SrGa2S4 possesses an energy gap of around 4.4 eV.

The valence and conduction bands of CrPS4 (C2) are separated by 2.0 eV.

Another example is CdGa2S4, with an energy gap of 3.44 eV.

Hg7InS6Cl5 is known to have an energy gap of 2.54 eV.

SnTaS2 has an energy gap of 0 eV. It is a metal.

What is the energy gap of Nb2CS2? It has none, as it is a metal.

The accepted value for the energy gap of Cu3AsS4 is 1.24 eV.

Tb4GaSbS9 (Eg = 2.44 eV) is a semiconductor.

The energy gap of PbS3Ta is 0 eV, as it is metallic.

Nd4(GeS4)3's energy gap is around 2.62 eV.